As measured, KTaO3 (cubic) is found to have a unit cell of a = 3.98 Å. As measured, Hf2SC (MAX phase) is found to have a unit cell of a = 3.36 Å, c = 11.99 Å.